Laboratory data

- AlSb (F-43m, 1e+19 carriers per cm³, zincblende, 300 K): hole mobility (experimental) 175 cm²/(V s)
- SnS (polycrystal, undoped, 300 K): hole mobility (experimental) 6 cm²/(V s)
- InSb (purest material available, 300 K): hole mobility (experimental) 750 cm²/(V s)
- Pb0.98Na0.02Te(MgTe)0.02 (1e+20 carriers per cm³, p-type, Hall, 298 K): hole mobility (experimental) 90 cm²/(V s)
- Te (P3121, 298 K): hole mobility (experimental) 1200 cm²/(V s)
- SiC (P63mc, film, 1e+16 carriers per cm³, 6H, p-type epitaxial layer, in the basal plane, Hall, 300 K): hole mobility (experimental) 90 cm²/(V s)
- AlSb (zincblende, 300 K): hole mobility (experimental) 420 cm²/(V s)
- Cd4Sb3 (β, monoclinic): hole mobility (experimental) 110 cm²/(V s)
- AlSb (F-43m, zincblende, carrier density below 1e15 cm-3, 300 K): hole mobility (experimental) 450 cm²/(V s)
- GaAs (F-43m, zincblende, guide value, 300 K): hole mobility (experimental) 450 cm²/(V s)
- GaAs (film, 3.9e+15 carriers per cm³, p-type, Ge-doped, strongly compensated, MBE at 620 C, Hall, 300 K): hole mobility (experimental) 316 cm²/(V s)
- FeSi2 (film, 9e+18 carriers per cm³, β, p-type, epitaxial film, Hall, 298 K): hole mobility (experimental) 104 cm²/(V s)
- GaP (F-43m, zinc blende, highest observed, p-type, 298 K): hole mobility (experimental) 150 cm²/(V s)
- UO2 (Fm-3m, fluorite, 1273 K): hole mobility (experimental) 0.07 cm²/(V s)
- GaAs (F-43m, zincblende, 300 K): hole mobility (experimental) 330 cm²/(V s)
- Si (film, 2.2e+15 carriers per cm³, p-type, 1.5 um (100) heteroepitaxial film on sapphire, as deposited, Hall): hole mobility (experimental) 210 cm²/(V s)